Reported measurements

DySI (hexagonal) by measurement -> unit cell a = 10.64 Å, c = 4.16 Å
AgCN (Fm-3m, B1 (second form)) by measurement -> unit cell a = 5.69 Å
Zn(S3N2O2)2(AsF6)2(SO2)2 by measurement -> unit cell a = 8.44 Å, b = 13.11 Å, c = 11 Å
Ca2SiO4 (belite β) by measurement -> unit cell a = 5.51 Å, b = 6.76 Å, c = 9.31 Å